compound	longitudinal speed of sound (measured) [m/s]
Al63Cu25Fe12 (icosahedral quasicrystal)	7700
SiO2 (P3221, quartz)	5760
SiO2 (amorphous, from leaky creeping wave, 30 MHz, 293 K)	5933
Pb (Fm-3m, fcc, 293 K)	2050
NH4H2PO4 (Y cut, along b, 293 K)	6250
Bi (polycrystal)	2200
Rh	6190
Fe (typical value)	5900
PbS (300 K)	3450
Pb (annealed, 298 K)	2160
Al	6490
Al63.5Cu24.5Fe12 (icosahedral quasicrystal)	7191
Cu (mean value)	4700
Fe3O4 (magnetite, average for the mineral)	7400
Be (293 K)	12800
Cr (Im-3m, A2 (bcc), 323 K)	6850